Values from experiment

## Al2O3 (R-3c, corundum, HV1, mean value)
Lab-measured results
Vickers hardness: 2800 kgf/mm²

## C (film, diamond, low-pressure vapour-grown film)
Lab-measured results
Vickers hardness: 10000 kgf/mm²

## B4C (ceramic, 0.1 kgf load)
Lab-measured results
Vickers hardness: 3200 kgf/mm²

## CuS (covellite, mean of range 68-110)
Lab-measured results
Vickers hardness: 82 kgf/mm²

## WC (hexagonal, 50 g load)
Lab-measured results
Vickers hardness: 2200 kgf/mm²

## V0.85O0.15 (β)
Lab-measured results
Vickers hardness: 1100 kgf/mm²

## TiN (CVD coating material, average of literature values)
Lab-measured results
Vickers hardness: 2000 kgf/mm²

## FeZn7 (film, δ, hexagonal, HV0.025, layer in hot-dip galvanized coating)
Lab-measured results
Vickers hardness: 358 kgf/mm²